According to lab measurements, Pd0.9972Fe0.0028 has a Curie temperature of 9.5 K.
In the laboratory, LaMnO3 (R-3c, rhombohedral) shows a Curie temperature of 258 K.
According to lab measurements, CoS2 (Pa-3, pyrite) has a Curie temperature of 110 K.
In the laboratory, Cd0.1Fe0.9Cr2S4 shows a Curie temperature of 165 K.